Values from experiment

GaAs was studied experimentally, and its Young's modulus equals 124 GPa.
MnPS3 (few-layer exfoliated flake, about 6.5 nm thick; layer-dependent, in the basal plane) was studied experimentally, and its Young's modulus equals 40 GPa.
As measured, Tm (hcp) is found to have a Young's modulus of 73.9 GPa.
As measured, YVO4 (Nd-doped) is found to have a Young's modulus of 133 GPa.